Laboratory data

When Os (298 K) is measured, the heat capacity is 6 cal/(mol K).
When YCl3 (298 K) is measured, the heat capacity is 23.41 cal/(mol K).
Researchers measured Ni4W (298 K) and found that its heat capacity is 29 cal/(mol K).
When As2S3 (crystalline, 293 to 373 K) is measured, the heat capacity is 25.8 cal/(mol K).
When SrH2 (298.15 K) is measured, the heat capacity is 9.61 cal/(mol K).
When Eu2(SO4)3(H2O)8 (300 K) is measured, the heat capacity is 147.1 cal/(mol K).
Researchers measured CrN and found that its heat capacity is 12.59 cal/(mol K).
Researchers measured Zn3N2 (298 K) and found that its heat capacity is 25.708 cal/(mol K).